For nickel monoboride (NiB), the gap is zero. Barium borate (BaB₂O₄) (E_g = 6.2 eV) is an insulator.